composition	unit cell (measured)
Lu3C (Fe4N type)	a = 4.965 Å
Rh2Al5 (P23, 1/0 cubic approximant)	a = 7.7 Å